Measured properties

[lab-measured] SrLaAlO4 (I4/mmm, tetragonal, along a): electronic permittivity = 4.2
[lab-measured] AgInTe2 (in the basal plane): electronic permittivity = 6.5